{"formula": "InSb (from lattice constant, for In-Sb)", "source": "measured", "bond length [Å]": 2.81}